{"formula": "CaMg(UO2)(CO3)3(H2O)12 (swartzite)", "source": "experimental", "unit cell": "a = 11.12 Å, b = 14.72 Å, c = 6.47 Å"}